Al(OH)3 (gibbsite, mineral, from specific gravity) | experimental | density 2.3 g/cm³
SiO2 (amorphous, vitreous) | experimental | density 2.203 g/cm³
CdNd2S4 (I-43d, Th3P4 type, calculated from X-ray lattice parameter) | experimental | density 5.47 g/cm³
BeAl2O4 (Pnma, chrysoberyl, Cr-doped) | experimental | density 3.69 g/cm³
ZrO2 (P21/c, monoclinic) | experimental | density 5.68 g/cm³
Mn(OH)2 | experimental | density 3.26 g/cm³
NaNbO3 (Pbcm, lueshite, X-ray density) | experimental | density 4.575 g/cm³
Cs2Mn(SO4)2(H2O)6 (P21/c, Tutton salt) | experimental | density 2.763 g/cm³
CdIn2S4 (F-43m, spinel) | experimental | density 5 g/cm³
Gd2O3 (approximate) | experimental | density 7.4 g/cm³
(ZrO2)0.97(Y2O3)0.03 (ceramic, 298 K) | experimental | density 6.05 g/cm³
Si3N4 (amorphous, film, sputtered) | experimental | density 3.1 g/cm³
C (graphite, whisker, given as specific gravity, 298 K) | experimental | density 2.2 g/cm³
Ba19Cl4Ga6Si12O42S8 (orthorhombic) | experimental | density 4.362 g/cm³
U (Im-3m, γ (bcc), theoretical density from lattice constants, 1078 K) | experimental | density 18.05 g/cm³
Cu9S5 (digenite, specific gravity, 298 K) | experimental | density 5.546 g/cm³